Reported measurements

## Sb
Experimental results
heat of fusion: 4.75 kcal/mol

## Sc (β)
Experimental results
heat of fusion: 3.369 kcal/mol

## GeTe
Experimental results
heat of fusion: 11.3 kcal/mol

## Dy
Experimental results
heat of fusion: 2.643 kcal/mol

## PbI2
Experimental results
heat of fusion: 6.01 kcal/mol

## V2O5
Experimental results
heat of fusion: 15.6 kcal/mol

## B5H9
Experimental results
heat of fusion: 1.47 kcal/mol

## As2S3
Experimental results
heat of fusion: 6.85 kcal/mol